Researchers measured LuCrB4 (298 K) and found that its unit cell is c = 3.404 Å. When Sr3Al2O6 (300 K) is measured, the unit cell is a = 15.856 Å. When CeTiO3 (orthorhombic perovskite, 298 K) is measured, the unit cell is c = 7.801 Å. When K4BaTa6Si4O26 (P-62m, powder) is measured, the unit cell is a = 9.05 Å, c = 7.81 Å. Researchers measured ErLaS3 (CeTmS3 type, monoclinic, angle is gamma) and found that its unit cell is a = 11.1 Å, b = 21.2 Å, c = 3.99 Å. When TmNi2.9Ga2.1 (P6/mmm, HoNi2.6Ga2.4 type) is measured, the unit cell is a = 8.65 Å, c = 4.11 Å. Researchers measured Cu2Te (α_II (orthorhombic), metastable superstructure) and found that its unit cell is a = 7.5 Å, b = 4.3 Å. When C0.5Cu0.5Ba2Ca2Cu3O8 (polycrystal, tetragonal, approximate, subcell without doubled superstructure) is measured, the unit cell is a = 3.86 Å, c = 14.75 Å. Researchers measured IrMnGa (F-43m, C1_b half-Heusler, 298 K) and found that its unit cell is a = 6.027 Å. When ZnAl2Se4 (chalcopyrite type) is measured, the unit cell is a = 5.492 Å. When K2AgBi(NO2)6 (J2_1 or related) is measured, the unit cell is a = 10.97 Å. When Bi2Pt2O7 (face-centred cubic) is measured, the unit cell is a = 10.36 Å. Researchers measured Na2V6O16(H2O)3 (barnesite) and found that its unit cell is a = 12.17 Å, b = 3.602 Å, c = 7.78 Å. When Rb4CdCl6 (R-3c, K4CdCl6 type) is measured, the unit cell is a = 12.439 Å, c = 15.57 Å. Researchers measured I2 (orthorhombic (A14), 293 K) and found that its unit cell is a = 4.787 Å, b = 7.26 Å, c = 9.793 Å. Researchers measured Ba(Ba0.5Re0.5)O3 (tetragonal perovskite) and found that its unit cell is a = 8.65 Å, c = 8.33 Å.